| formula | electron mobility [cm²/(V s)], measured |
|---|---|
| GaSb (F-43m, zincblende, approximate, doping below 1e15 cm-3, 300 K) | 5000 |
| GaSb (F-43m, 6e+16 carriers per cm³, zincblende, n-type, Te-doped, 300 K) | 2000 |
| GaAs (F-43m, zincblende, low-doping limit or highest achieved, 300 K) | 8800 |
| SnSe (polycrystal, 4.5e+20 carriers per cm³, n-type, 3% Sb-doped, sintered nanostructured, 823 K) | 0.97 |